Reported measurements

compound, source, static permittivity
"BaTiO3 (ferroelectric perovskite, 4mm, unclamped (constant stress), along c)", experimental, 170
"ZrO2 (film, approximate, typical of thicker ALD films)", experimental, 20
"BaTi4O9 (ceramic, at about 4 GHz)", experimental, 38
Si, experimental, 11.2
"CaCO3 (aragonite, at about 100 MHz, along b)", experimental, 7.68
"SrTiO3 (Pm-3m, ceramic, cubic perovskite, at 10 kHz)", experimental, 240
"SiO2 (amorphous, film, low-frequency)", experimental, 3.9
"BaTiO3 (ceramic, at 1 MHz, 358 K)", experimental, 1440
"CaSO4 (anhydrite, axes in Bbmm setting, along b)", experimental, 4.94
"Ba2Ti9O20 (ceramic, microwave, sintered at 1390 C, 99% dense)", experimental, 39
C60 (solid C60 (fullerite)), experimental, 4.7
ZnS, experimental, 8.7
"Si (cubic, at 9.1 GHz)", experimental, 12
"Pb(Zr0.525Ti0.472Fe0.003)O3 (ceramic, poled, eps33 at constant stress)", experimental, 820
"Ba2Ti9O20 (ceramic, approximate value, microwave frequency, nearly bulk density)", experimental, 40
"BaTiO3 (constant strain (clamped), along c)", experimental, 109
"SrTiO3 (at 1 kHz, 298 K)", experimental, 332
NaBr (300 K), experimental, 6.298
"SiO2 (amorphous, film, approximate, insulating layer)", experimental, 3.9
"ZnGa2O4 (Fd-3m, ceramic, spinel)", experimental, 9.8
FeO(OH) (298 K), experimental, 11.7
"Ba0.95Sr0.05Al2Si2O8 (ceramic, at microwave frequency)", experimental, 7.3
"Bi12GeO20 (ceramic, microwave frequency)", experimental, 38
"Bi1.5ZnNb1.5O7 (ceramic, cubic pyrochlore)", experimental, 150